Values from experiment

## AgBr (I)
Measured results
melting point: 703 K

## Ar (solid)
Measured results
melting point: 84.2 K

## HgBr
Measured results
melting point: 678.15 K

## Sb (A7)
Measured results
melting point: 903 K

## K8Th(MoO4)6 (incongruent)
Measured results
melting point: 1011 K

## Be2C
Measured results
melting point: 2366 K

## Cr2O3
Measured results
melting point: 2602 K

## H2O (ice, at standard atmospheric pressure)
Measured results
melting point: 273.15 K

## CaAl12O19
Measured results
melting point: 2103 K

## V2O5
Measured results
melting point: 943.15 K

## Ca2MgSi2O7 (akermanite)
Measured results
melting point: 1727 K

## Ca2SiO4 (α (bredigite))
Measured results
melting point: 2403 K

## Fe (polycrystal, ingot iron, 99.9% plus)
Measured results
melting point: 1808 K

## BeO (hexagonal)
Measured results
melting point: 2823 K

## Al2S3 (α)
Measured results
melting point: 1403 K

## Ag (A1)
Measured results
melting point: 1234 K

## Al2O3 (powder, in vacuum, tungsten container, 0.0222% impurities)
Measured results
melting point: 2323.5 K

## Sn
Measured results
melting point: 505.7 K

## Cd3As2 (congruent, maximum melting temperature, under 20 kPa vapor)
Measured results
melting point: 988 K

## AgInS2
Measured results
melting point: 1150 K

## FeS (β)
Measured results
melting point: 1463 K

## CdF2
Measured results
melting point: 1370 K

## As4O6 (monoclinic)
Measured results
melting point: 585 K

## CdSe (hexagonal)
Measured results
melting point: 1514 K

## Zn2Zr (fcc)
Measured results
melting point: 1454 K

## Na2SO4
Measured results
melting point: 1157 K

## SrBr2 (β)
Measured results
melting point: 930 K

## YCl3
Measured results
melting point: 994 K

## AgGaS2
Measured results
melting point: 1253 K

## SF4
Measured results
melting point: 148 K

## Cr2N
Measured results
melting point: 2013 K

## BeO
Measured results
melting point: 2840 K